When K2NaAlF6 (Pa-3, powder, elpasolite) is measured, the unit cell is a = 8.109 Å.
When Cu2CoSnSe4 (tetragonal) is measured, the unit cell is a = 5.671 Å.
Researchers measured N2H6FeF5 (298 K) and found that its unit cell is c = 13.5 Å.
When K2OsNCl5 is measured, the unit cell is a = 8.92 Å, b = 12.913 Å, c = 7.24 Å.